Values from experiment

As measured, Si3N4 (ceramic, sintered substrate with a few % sintering aid) is found to have a Young's modulus of 320 GPa. As measured, P2O5 (amorphous) is found to have a Young's modulus of 31 GPa. As measured, Cd (polycrystal, cast, 291 K) is found to have a Young's modulus of 50 GPa. Fe3Al (Fm-3m, D0_3) was studied experimentally, and its Young's modulus equals 141 GPa. Si (film, polysilicon, first set, 298 K) was studied experimentally, and its Young's modulus equals 164 GPa. As measured, Si (film, undoped LPCVD polysilicon, at 50 nm indentation depth, 298 K) is found to have a Young's modulus of 167 GPa. As measured, La (P63/mmc, α) is found to have a Young's modulus of 39 GPa. As measured, ZrO2 (ceramic, tetragonal) is found to have a Young's modulus of 200 GPa. SiC (ceramic, X-ray elastic constant from (2.0.15) plane, sintered, textured) was studied experimentally, and its Young's modulus equals 446 GPa. As measured, Al (fcc, derived from single-crystal elastic constants, along [110]) is found to have a Young's modulus of 73 GPa. As measured, Cu (polycrystal, average value) is found to have a Young's modulus of 120 GPa. Ge ((100) face, in-plane modulus, from elastic compliances, along [100]) was studied experimentally, and its Young's modulus equals 103 GPa. Au (293 K) was studied experimentally, and its Young's modulus equals 78 GPa. As measured, Co (polycrystal, sintered, 99.9% Co, 294 K) is found to have a Young's modulus of 211 GPa. Al2O3 (ceramic, 1773 K) was studied experimentally, and its Young's modulus equals 150 GPa. Al2O3 (whisker, along whisker axis) was studied experimentally, and its Young's modulus equals 450 GPa. As measured, Si (approximate) is found to have a Young's modulus of 156 GPa. Zr was studied experimentally, and its Young's modulus equals 92 GPa. As measured, SiO2 (amorphous, vitreous silica) is found to have a Young's modulus of 74 GPa. As measured, La55Al15Ni10Cu20 (amorphous, bulk metallic glass) is found to have a Young's modulus of 43 GPa. As measured, AlN (reinforcement particles) is found to have a Young's modulus of 345 GPa. BeO (ceramic) was studied experimentally, and its Young's modulus equals 300 GPa. As measured, C0.74N0.26 (amorphous, film, sputtered at 50% N2/Ar, low density 1.1 g/cm3) is found to have a Young's modulus of 110 GPa. Gd was studied experimentally, and its Young's modulus equals 56 GPa.